Laboratory data

## W (Im-3m, (110) face, bcc, for N)
Lab-measured results
heat of adsorption: 155 kcal/mol

## W ((111) face, for Xe)
Lab-measured results
heat of adsorption: 9.3 kcal/mol